Laboratory data

compound	band gap (lab-measured) [eV]
FeSi2 (Cmce, film, β)	0.8
PdSe2 (Pbca, distorted pyrite-type orthorhombic)	0.4
Si (Fd-3m, diamond, indirect, 298 K)	1.11
Cu2Ba6FeSn4S16 (cubic)	1.2
InP (298 K)	1.34
InSb (0 K value from Varshni fit, 0 K)	0.24
Al0.49In0.51P (300 K)	2.3
C (Fd-3m, diamond, rounded to one digit)	6.0
PbTe (0 K)	0.19
CrSi2 (300 K)	0.32
CdTe (F-43m, zincblende, direct, 300 K)	1.5
CdSiAs2 (chalcopyrite, direct, lowest interband transition A)	1.55
GaAs (direct, 298 K)	1.44
Al0.48In0.52As	1.4
SbSI (indirect, light polarised parallel to c, indirect absorption edge analysis, along c, 157 K)	1.99
Cr2Ge2Te6 (at surface of bulk sample, scanning tunnelling spectroscopy, 77 K)	0.86